Measured properties

## (Y2O3)0.23(ZrO2)0.77 (film, cubic, 150 nm epitaxial film on Si(100), composition close to target's)
Experimental results
unit cell: a = 5.18 Å

## Cs3Rh(NO2)6
Experimental results
unit cell: a = 11.32 Å

## Rh13Sc57 (Pm-3, ordered, annealed at 1213 to 1163 K)
Experimental results
unit cell: a = 14.405 Å

## Li2CdSiS4 (orthorhombic)
Experimental results
unit cell: a = 7.611 Å, b = 6.793 Å, c = 6.304 Å

## In (face-centred tetragonal)
Experimental results
unit cell: c = 4.941 Å

## Pt (273 K)
Experimental results
unit cell: a = 3.922 Å

## NdB6 (Pm-3m, CaB6 type (D2_1))
Experimental results
unit cell: a = 4.12 Å

## La0.93Eu0.05Tb0.02(BO2)3 (powder, α, monoclinic)
Experimental results
unit cell: a = 7.928 Å, b = 8.139 Å, c = 6.458 Å

## Al10Fe3Ni (hexagonal)
Experimental results
unit cell: a = 7.703 Å

## PbSb2O6 (P-31m, PbSb2O6 type)
Experimental results
unit cell: a = 5.3 Å, c = 5.37 Å

## BaSnO3 (Pm-3m, cubic perovskite)
Experimental results
unit cell: a = 4.117 Å

## Pt (film, 30 nm film on MgO(100))
Experimental results
unit cell: a = 3.928 Å

## La1.775Sr0.225CuO4 (tetragonal)
Experimental results
unit cell: a = 3.771 Å, c = 13.247 Å

## PrOI (P4/nmm, PbFCl type)
Experimental results
unit cell: a = 4.085 Å, c = 9.162 Å

## Na2BaTi2O2Si4O12 (batisite)
Experimental results
unit cell: a = 10.4 Å, b = 13.85 Å, c = 8.1 Å

## LiCo0.5Ti0.5O2 (LiFeO2 structure)
Experimental results
unit cell: a = 4.166 Å

## YNi4Au (F-43m, powder, MgSnCu4 type)
Experimental results
unit cell: a = 7.059 Å

## Mg3(PO4)2 (farringtonite)
Experimental results
unit cell: a = 7.599 Å, b = 8.235 Å, c = 5.076 Å

## Cu0.903Zn0.097 (polycrystal, coarse-grained initial state)
Experimental results
unit cell: a = 3.639 Å

## Mg1.84Fe0.16SiO4 (forsterite, 293 K)
Experimental results
unit cell: a = 10.21 Å, b = 5.988 Å, c = 4.76 Å

## Fe2B (body-centered tetragonal)
Experimental results
unit cell: a = 5.078 Å, c = 4.249 Å

## SiO2 (coesite, B2/b setting)
Experimental results
unit cell: a = 7.143 Å, b = 12.383 Å, c = 7.143 Å

## Fe6.5V11.5O35 (triclinic)
Experimental results
unit cell: a = 10.209 Å, b = 9.387 Å, c = 6.564 Å

## VAl3 (tetragonal)
Experimental results
unit cell: c = 8.305 Å